Reported measurements

As measured, HoAu2 (I4/mmm, MoSi2 type) is found to have a unit cell of a = 3.677 Å, c = 8.94 Å.
As measured, Al2O3 (δ', spinel type with statistical cation distribution) is found to have a unit cell of a = 3.95 Å.
As measured, Gd3Ga5O12 (substrate) is found to have a unit cell of a = 12.383 Å.
As measured, (NH4)3Ir(NO2)6 (J2_1 or related cubic structure) is found to have a unit cell of a = 10.75 Å.
AlSi2N3O (cubic) was studied experimentally, and its unit cell equals a = 7.823 Å.
Ta3Al (Im-3m, bcc (A2), metastable, rapidly quenched) was studied experimentally, and its unit cell equals a = 3.283 Å.
As measured, Pb2Ni3Se2 (trigonal) is found to have a unit cell of c = 14.286 Å.
Ti (Im-3m, β (bcc)) was studied experimentally, and its unit cell equals a = 3.3 Å.
As measured, DyNiAl2 (MgCuAl2 type) is found to have a unit cell of a = 4.077 Å, b = 10.08 Å, c = 6.93 Å.
As measured, Ta6Co16Si7 (Fm-3m, Th6Mn23 type (G phase)) is found to have a unit cell of a = 11.222 Å.
W (Pm-3n, β, A15, 293 K) was studied experimentally, and its unit cell equals a = 5.049 Å.
YbSe was studied experimentally, and its unit cell equals a = 5.93 Å.
BaTiO3 (tetragonal perovskite, 293 K) was studied experimentally, and its unit cell equals a = 3.986 Å, c = 4.026 Å.
As measured, SiO2 (P63/mmc, high-tridymite) is found to have a unit cell of a = 5.04 Å, c = 8.24 Å.
ScMnO3 (hexagonal) was studied experimentally, and its unit cell equals a = 5.826 Å, c = 11.18 Å.
As measured, Ni2MnSn (Fm-3m, D0_3) is found to have a unit cell of a = 6.045 Å.
In2Mo15Se19 (R-3c) was studied experimentally, and its unit cell equals a = 9.69 Å, c = 58.1 Å.
As measured, Zr2Al (C7) is found to have a unit cell of a = 4.882 Å, c = 5.918 Å.
H3PMo12O40(H2O)13 (powder, triclinic) was studied experimentally, and its unit cell equals a = 14.1 Å, b = 14.13 Å, c = 13.39 Å.
SmN (Fm-3m, NaCl type) was studied experimentally, and its unit cell equals a = 5.049 Å.
Sb2Ti (I4/mcm, CuAl2 type) was studied experimentally, and its unit cell equals a = 6.66 Å, c = 5.81 Å.
Nd(OH)2Cl (1s monoclinic) was studied experimentally, and its unit cell equals b = 3.877 Å.
As measured, SiC (P63mc, 4H, 300 K) is found to have a unit cell of a = 3.07 Å, c = 10.1 Å.
Pb3CuO2(OH)2Cl2 (chloroxiphite) was studied experimentally, and its unit cell equals a = 10.36 Å, b = 5.74 Å.
As measured, Na1.3K1.2Ca1.55Al6.2Si29.8O72(H2O)23 (clinoptilolite (heulandite type), natural sample) is found to have a unit cell of a = 17.633 Å, b = 17.941 Å, c = 7.4 Å.
Ni was studied experimentally, and its unit cell equals a = 3.517 Å.
As measured, KRh4Sb10Ge2 (Im-3, filled skutterudite) is found to have a unit cell of a = 9.217 Å.
Eu3Rh8B6 was studied experimentally, and its unit cell equals a = 5.537 Å, b = 9.847 Å, c = 17.099 Å.
As measured, EuB6 (Pm-3m, CaB6 type, 300 K) is found to have a unit cell of a = 4.186 Å.
SrPo (Fm-3m, NaCl type, 298 K) was studied experimentally, and its unit cell equals a = 6.796 Å.
ZrSe2 (P-3m1, CdI2 type) was studied experimentally, and its unit cell equals a = 3.77 Å.
Th (Fm-3m, fcc) was studied experimentally, and its unit cell equals a = 5.04 Å.